Experimental results

In the laboratory, SnTe (Fm-3m, polycrystal, cubic, main phase of sintered pellet with SnO2 and Te) shows a unit cell of a = 6.344 Å. According to lab measurements, Gd0.8Th0.2FeAsO (P4/nmm, ZrCuSiAs type) has a unit cell of a = 3.916 Å, c = 8.439 Å. According to lab measurements, SiAs2 (SiAs2(r), GeAs2 type) has a unit cell of a = 14.53 Å, b = 10.37 Å, c = 3.636 Å. According to lab measurements, Tb1.32Pb1.68Ge1.67Se7 (hexagonal) has a unit cell of a = 10.406 Å, c = 6.638 Å. In the laboratory, CdS (F-43m, zincblende, 300 K) shows a unit cell of a = 5.84 Å. In the laboratory, Cs3V2Cl9 (hexagonal, K3W2Cl9-related) shows a unit cell of a = 7.24 Å, c = 17.94 Å. In the laboratory, Tm(Ti0.5Mo0.5)O4 (I41/a, scheelite) shows a unit cell of a = 5.06 Å, c = 11.011 Å. In the laboratory, H2O (P63/mmc, ice Ih, 250 K) shows a unit cell of a = 4.518 Å, c = 7.356 Å. In the laboratory, HgBa2CuO4 (polycrystal, Hg-1201, overdoped with excess oxygen, non-superconducting, high-pressure synthesis) shows a unit cell of a = 3.868 Å, c = 9.47 Å. According to lab measurements, ZrO2 (monoclinic (baddeleyite)) has a unit cell of a = 5.16 Å, b = 5.19 Å, c = 5.3 Å. In the laboratory, In2S3 (β, tetragonal, spinel type) shows a unit cell of a = 7.618 Å, c = 32.33 Å. According to lab measurements, Pd3Pb2Se2 (hexagonal axes) has a unit cell of a = 5.893 Å. According to lab measurements, CaO (Fm-3m, NaCl type) has a unit cell of a = 4.812 Å. In the laboratory, Te(S2O7)2 shows a unit cell of a = 10.604 Å, b = 8.524 Å, c = 12.052 Å. According to lab measurements, Na2PdS2 (orthorhombic) has a unit cell of a = 3.539 Å, b = 10.411 Å, c = 10.886 Å. According to lab measurements, W3V5O20 (powder, monoclinic, R-Nb2O5 type) has a unit cell of a = 24.413 Å, b = 7.446 Å, c = 3.95 Å.